As measured, InP (from fit to gap versus temperature, 300 K) is found to have a temperature slope of the gap of -0.36 meV/K.